## CoFe2O4 (powder, A (tetrahedral) site, 200-500 nm particles, for Fe, 298 K)
Lab-measured results
hyperfine field: 48.8 T

## EuS (for Eu)
Lab-measured results
hyperfine field: 32.99 T

## Y3Fe5O12 (garnet, octahedral site, for Fe)
Lab-measured results
hyperfine field: 47 T

## Fe2O3 (γ, A site, for Fe, 300 K)
Lab-measured results
hyperfine field: 50.2 T

## Fe2C (η-carbide, stoichiometric η-carbide precipitates in as-quenched martensitic steel, for Fe)
Lab-measured results
hyperfine field: 17.6 T

## Gd3Fe5O12 (Ia-3d, powder, garnet, 16a site, for Fe)
Lab-measured results
hyperfine field: 49.4 T

## Fe3O4 (magnetite, site with isomer shift 0.27 mm/s, for Fe, 300 K)
Lab-measured results
hyperfine field: 49.2 T

## Y2Fe17 (R-3m, Th2Zn17 type, weighted average over Fe sites, for Fe, 77 K)
Lab-measured results
hyperfine field: 27.7 T

## GdBaFe2O5.019 (powder, Fe2+ site, charge-ordered state, approximate, for Fe)
Lab-measured results
hyperfine field: 8 T

## YCo5 (for Y, 4.2 K)
Lab-measured results
hyperfine field: 10.17 T

## FePd (P4/mmm, polycrystal, L1_0, one of two ordered components (51%), annealed 40 h at 713 K, order parameter 0.81, for Fe, 298 K)
Lab-measured results
hyperfine field: 27.5 T

## Fe9S11 (smythite, sextet 2 of 3, for Fe, 298 K)
Lab-measured results
hyperfine field: 25.9 T

## BaFe10Mn2O19 (powder, hexaferrite, 4f1 site, for Fe, 300 K)
Lab-measured results
hyperfine field: 47 T

## FeOOH (goethite, for Fe, 4.2 K)
Lab-measured results
hyperfine field: 50.86 T

## FeSn (P6/mmm, B35, average over sextets, for Fe, 180 K)
Lab-measured results
hyperfine field: 14 T

## ZrFe2 (Laves phase, Fe site magnetised along easy direction, parallel to field-gradient axis, for Fe, 4 K)
Lab-measured results
hyperfine field: 20.6 T

## Fe3O4 (Fd-3m, magnetite, octahedral Fe site, for Fe, 295 K)
Lab-measured results
hyperfine field: 46 T

## Ce3Co11B4 (2c site, for Co, 1.4 K)
Lab-measured results
hyperfine field: 5.88 T

## Fe (dilute impurity in iron host, for Kr)
Lab-measured results
hyperfine field: 66 T

## FeB (crystalline, for Fe, 298 K)
Lab-measured results
hyperfine field: 11.8 T

## Fe2O3 (R-3c, powder, hematite, natural hematite in red ochre, fraction below Morin transition, for Fe, 80 K)
Lab-measured results
hyperfine field: 53.9 T

## FeSn2 (for Fe, 300 K)
Lab-measured results
hyperfine field: 10.99 T

## Fe3Si (DO3, high-field Fe site, extrapolated to 0 K, for Fe, 0 K)
Lab-measured results
hyperfine field: 32.5 T

## SrFe10O19 (P63/mmc, powder, magnetoplumbite, 4f2 site, nominal Fe-deficient composition, for Fe, 298 K)
Lab-measured results
hyperfine field: 50.8 T